According to lab measurements, P (white) has a linear thermal expansion coefficient of 120 10⁻⁶/K.